Experimental results

composition & method & quadrupole splitting [mm/s] \\
\hline
FeOOH (feroxyhite (δ'), magnetically split, larger-field sextet, for Fe, 4.2 K) & experiment & 0.17 \\
Al5Fe2 (for Fe) & experiment & 0.5 \\